Bandgap
- Pd3Ag2S: 0 eV
- Pd2SnTm: 0 eV